{"formula": "Mg(NO3)2(H2O)6", "source": "measured", "thermal conductivity [W/(m K)]": 0.65}
{"formula": "Mg3Al2Si3O12 (polycrystal, garnet (pyrope), 298 K)", "source": "measured", "thermal conductivity [W/(m K)]": 3.18}
{"formula": "Pd (291 K)", "source": "measured", "thermal conductivity [W/(m K)]": 70.42}
{"formula": "GaAs (cubic, 298 K)", "source": "measured", "thermal conductivity [W/(m K)]": 41.8}
{"formula": "Cu (fcc)", "source": "measured", "thermal conductivity [W/(m K)]": 393}
{"formula": "Al2O3 (ceramic, density 3.8 g/cm3, 2073 K)", "source": "measured", "thermal conductivity [W/(m K)]": 7.4}
{"formula": "Zr0.5Hf0.5Co0.9Ni0.1Sb (F-43m, half-Heusler, n-type, approximate value, 298 K)", "source": "measured", "thermal conductivity [W/(m K)]": 5.5}
{"formula": "SiB4", "source": "measured", "thermal conductivity [W/(m K)]": 9.832}
{"formula": "Au (commercially pure, 293 K)", "source": "measured", "thermal conductivity [W/(m K)]": 316}
{"formula": "Si0.75Ge0.25 (amorphous, film, cross-plane, sputtered film, 298 K)", "source": "measured", "thermal conductivity [W/(m K)]": 0.76}
{"formula": "MgO (Fm-3m, periclase, 298 K)", "source": "measured", "thermal conductivity [W/(m K)]": 50}
{"formula": "Mo2B5 (R-3m, Mo2B5 type)", "source": "measured", "thermal conductivity [W/(m K)]": 50}